Experimental results

Researchers measured S (β-S8) and found that its melting point is 119.6 °C. When Ga2Ho is measured, the melting point is 1270 °C. Researchers measured Lu2O3 and found that its melting point is 2470 °C. When Th is measured, the melting point is 1730 °C.